{"formula": "Fe3O3.50F0.50 (Fd-3m, spinel)", "source": "lab-measured", "unit cell": "a = 8.42 Å"}
{"formula": "Nb2O5 (β)", "source": "lab-measured", "unit cell": "a = 22.1 Å"}
{"formula": "Li0.52V2O5 (ε)", "source": "lab-measured", "unit cell": "a = 11.38 Å, b = 3.57 Å, c = 4.52 Å"}
{"formula": "Ce2O2S (P-3m1, A-type rare earth oxide)", "source": "lab-measured", "unit cell": "a = 4 Å, c = 6.87 Å"}
{"formula": "Ca2Na2P6O18(H2O)8", "source": "lab-measured", "unit cell": "a = 8.03 Å, b = 10.3 Å, c = 7.28 Å"}
{"formula": "Ba3Y(PO4)3 (I-43d, powder, eulytite)", "source": "lab-measured", "unit cell": "a = 10.46 Å"}
{"formula": "GdFe10.5V1.5 (I4/mmm, ThMn12 type)", "source": "lab-measured", "unit cell": "a = 8.52 Å, c = 4.78 Å"}
{"formula": "KH2PO4 (tetragonal)", "source": "lab-measured", "unit cell": "a = 7.45 Å, c = 6.97 Å"}
{"formula": "Ge(SeO3)2 (β, cubic)", "source": "lab-measured", "unit cell": "a = 7.76 Å"}
{"formula": "Gd0.05Ta0.15W0.85O3 (orthorhombic perovskite)", "source": "lab-measured", "unit cell": "a = 5.31 Å, b = 5.38 Å, c = 3.78 Å"}
{"formula": "Ca28Ga11", "source": "lab-measured", "unit cell": "a = 5.32 Å, b = 61.45 Å, c = 7.49 Å"}
{"formula": "Ce(CO3)F (P-62c, bastnäsite)", "source": "lab-measured", "unit cell": "a = 7.16 Å, c = 9.79 Å"}
{"formula": "AgZn (ζ, hP9)", "source": "lab-measured", "unit cell": "a = 7.64 Å"}
{"formula": "Pb5(PO4)3Cl (P63/m, pyromorphite)", "source": "lab-measured", "unit cell": "a = 10 Å, c = 7.33 Å"}
{"formula": "U (Im-3m, γ, bcc, high-temperature phase)", "source": "lab-measured", "unit cell": "a = 3.53 Å"}
{"formula": "PbU2S5 (orthorhombic)", "source": "lab-measured", "unit cell": "a = 7.44 Å, b = 8.27 Å, c = 11.75 Å"}
{"formula": "Ti2GaC", "source": "lab-measured", "unit cell": "a = 3.07 Å, c = 13.52 Å"}
{"formula": "Ga (orthorhombic)", "source": "lab-measured", "unit cell": "a = 4.52 Å, c = 7.64 Å"}
{"formula": "Mn3.1Ge0.9 (P63/mmc, polycrystal, D0_19)", "source": "lab-measured", "unit cell": "a = 5.36 Å, c = 4.33 Å"}
{"formula": "PrFe4Sb12 (Im-3, filled skutterudite)", "source": "lab-measured", "unit cell": "a = 9.14 Å"}
{"formula": "EuNiSi3 (I4/mmm, polycrystal, ThCr2Si2 type)", "source": "lab-measured", "unit cell": "a = 4.16 Å, c = 9.64 Å"}
{"formula": "Al2O3 (γ (cubic, defect spinel))", "source": "lab-measured", "unit cell": "a = 7.88 Å"}
{"formula": "Mn3O4 (tetragonal spinel, face-centred pseudocubic cell)", "source": "lab-measured", "unit cell": "a = 8.14 Å, c = 9.46 Å"}
{"formula": "Gd2Ni7 (hexagonal)", "source": "lab-measured", "unit cell": "a = 4.95 Å, c = 24.21 Å"}
{"formula": "Ca3(PO4)2 (α)", "source": "lab-measured", "unit cell": "a = 12.89 Å, b = 27.28 Å, c = 15.22 Å"}
{"formula": "Co (hexagonal)", "source": "lab-measured", "unit cell": "a = 2.51 Å"}
{"formula": "AuSb2", "source": "lab-measured", "unit cell": "a = 6.66 Å"}
{"formula": "MoO3 (powder, α, orthorhombic)", "source": "lab-measured", "unit cell": "a = 3.69 Å, b = 13.84 Å, c = 3.95 Å"}
{"formula": "MgSiO3 (clinoenstatite)", "source": "lab-measured", "unit cell": "a = 9.62 Å, b = 8.83 Å, c = 5.19 Å"}
{"formula": "MgSO4(H2O)3", "source": "lab-measured", "unit cell": "a = 8.2 Å, b = 10.93 Å, c = 12.42 Å"}
{"formula": "Ta2C (hexagonal close-packed Ta lattice)", "source": "lab-measured", "unit cell": "a = 3.09 Å, c = 4.93 Å"}
{"formula": "IrMn3 (Pm-3m, γ', ordered Cu3Au type)", "source": "lab-measured", "unit cell": "a = 3.79 Å"}